Reported measurements

compound, source, resistivity [μΩ cm]
"Ti (bulk metal, 293 K)", experimental, 39
"Sc (polycrystal, 573.2 K)", experimental, 115